## Pb5Ge3O11 (trigonal, Hill average of single-crystal constants, adiabatic, 298 K)
Measured results
transverse speed of sound: 1.795 km/s

## Mg1.86Fe0.14SiO4 (olivine, displacement along [100], along [011])
Measured results
transverse speed of sound: 4.876 km/s

## AgBr (polarised along [1-10], along [110], 293 K)
Measured results
transverse speed of sound: 1.34 km/s

## NaBi(MoO4)2 (I41/a, scheelite type, polarised along [100] or [010], along [001])
Measured results
transverse speed of sound: 2.11 km/s

## Mg2SiO4 (forsterite, displacement along [-101], along [101])
Measured results
transverse speed of sound: 5.617 km/s

## K (polarised along [1-10], along [110], 190 K)
Measured results
transverse speed of sound: 0.68 km/s

## CdS (hexagonal, along c, 293 K)
Measured results
transverse speed of sound: 1.757 km/s

## Yb2O3 (Ia-3, polycrystal, Mn2O3 type, 298 K)
Measured results
transverse speed of sound: 2.801 km/s